| composition | pressure derivative of the bulk modulus, experimental |
|---|---|
| Ba (isothermal) | 2.76 |
| YBa2Cu3O7 (powder, oxygen-deficient (7-δ), exact oxygen content unknown, 298 K) | 2.9 |
| Na | 3.6 |
| KCl (isothermal, 298 K) | 5.51 |